By experiment, one obtains for KNbO3 (at 632.8 nm, mm2, r51, unclamped) a Pockels coefficient of 120 pm/V.

By experiment, one obtains for LiTaO3 (at 633 nm, r51) a Pockels coefficient of 20 pm/V.

Measurements on KH2PO4 (tetragonal -42m, r63, unclamped (low frequency)) yield a Pockels coefficient of -10.5 pm/V.

By experiment, one obtains for LiNbO3 (at 633 nm, r33, clamped and unclamped equal, absolute value, congruent, 2.5 mol% ZrO2) a Pockels coefficient of 28 pm/V.

By experiment, one obtains for CsH2AsO4 (at 550 nm, r63, unclamped, 298 K) a Pockels coefficient of 18.6 pm/V.

By experiment, one obtains for LiTaO3 (at 633 nm, r113 (r13), 298 K) a Pockels coefficient of 8 pm/V.

By experiment, one obtains for GaP (at 633 nm, r41, 298 K) a Pockels coefficient of -0.97 pm/V.

By experiment, one obtains for BaTiO3 (at 546 nm, tetragonal (4mm), r51, clamped) a Pockels coefficient of 820 pm/V.

Measurements on BaTiO3 (at 546 nm, tetragonal, r51) yield a Pockels coefficient of 1640 pm/V.

Measurements on Ca2Nb2O7 (at 630 nm, r63, clamped) yield a Pockels coefficient of 0.9 pm/V.

Measurements on CdS (P63mc, at 10600 nm, greenockite, r33, unclamped) yield a Pockels coefficient of 2.75 pm/V.

By experiment, one obtains for ZnSe (at 548 nm, cubic -43m, r41) a Pockels coefficient of 2 pm/V.

Measurements on Pb0.92La0.08(Zr0.4Ti0.6)0.98O3 (ceramic, at 546 nm, effective linear coefficient r_c) yield a Pockels coefficient of 102 pm/V.

Measurements on LiNbO3 (r33) yield a Pockels coefficient of 31.5 pm/V.

Measurements on KH2PO4 yield a Pockels coefficient of 10.6 pm/V.

By experiment, one obtains for KH2PO4 (r63, clamped, 298 K) a Pockels coefficient of -9.7 pm/V.

By experiment, one obtains for LiNbO3 (R3c, at 633 nm, r31 (r13), unclamped, congruent composition) a Pockels coefficient of 10 pm/V.

By experiment, one obtains for CdSe (at 3390 nm, hexagonal (6mm), r33) a Pockels coefficient of 4.3 pm/V.

Measurements on GaAs (cubic (-43m), r41, clamped, at 900 to 1080 nm) yield a Pockels coefficient of 1.2 pm/V.

Measurements on CdS (P63mc, greenockite, r33) yield a Pockels coefficient of 2.9 pm/V.

Measurements on ZnTe (F-43m, at 633 nm, zincblende, r41) yield a Pockels coefficient of 4 pm/V.

By experiment, one obtains for NH4H2PO4 (at 630 nm, r41 = r52, low frequency) a Pockels coefficient of 23.4 pm/V.

By experiment, one obtains for CdS (at 589 nm, wurtzite, effective rc, unclamped) a Pockels coefficient of 4 pm/V.

Measurements on SiO2 (at 633 nm, α-quartz, r41 (r231), unclamped, about 10 kHz) yield a Pockels coefficient of 0.23 pm/V.

By experiment, one obtains for LiNbO3 (at 633 nm, r13, low frequency 10 kHz, 293 K) a Pockels coefficient of 9.6 pm/V.

Measurements on KNbO3 (at 633 nm, r33, unclamped) yield a Pockels coefficient of 64 pm/V.

By experiment, one obtains for LiNbO3 (at 630 nm, r22) a Pockels coefficient of 7 pm/V.

Measurements on LiTaO3 (R3c, r33) yield a Pockels coefficient of 30.4 pm/V.

Measurements on Sr0.5Ba0.5Nb2O6 (at 633 nm, rc, at 15 MHz) yield a Pockels coefficient of 96 pm/V.

By experiment, one obtains for Bi12SiO20 (unclamped, 298 K) a Pockels coefficient of 5 pm/V.

Measurements on GaAs (at 1000 nm, r41, magnitude only (sign negative)) yield a Pockels coefficient of 1.44 pm/V.

Measurements on Ba2NaNb5O15 (at 633 nm, r42) yield a Pockels coefficient of 92 pm/V.